Laboratory data

In the laboratory, W (bcc, 293 K) shows a thermal conductivity of 177 W/(m K).
In the laboratory, Al2O3 (film, CVD coating) shows a thermal conductivity of 34 W/(m K).
According to lab measurements, Cu0.686Zn0.314 (approximate, composition converted from wt%, 194 K) has a thermal conductivity of 92 W/(m K).
In the laboratory, B4C (ceramic, 3% porosity, 1600 K) shows a thermal conductivity of 10.8 W/(m K).
In the laboratory, Mg2Si shows a thermal conductivity of 7.91 W/(m K).
According to lab measurements, NaF (high-purity crystal 7204205W, 17.3 K) has a thermal conductivity of 22880 W/(m K).
In the laboratory, SiC (mirror material, density 3.05 g/cm3 (not fully dense)) shows a thermal conductivity of 185 W/(m K).
In the laboratory, UO2 (ceramic, approximate, 1273 K) shows a thermal conductivity of 3.4 W/(m K).
In the laboratory, Co (300 K) shows a thermal conductivity of 100 W/(m K).
According to lab measurements, TiO2 (polycrystal, 1200 K) has a thermal conductivity of 3.29 W/(m K).
According to lab measurements, KBi6.33S10 (polycrystal, cosalite type, approximate, total) has a thermal conductivity of 1.3 W/(m K).
According to lab measurements, B4C (ceramic, 1273 K) has a thermal conductivity of 14 W/(m K).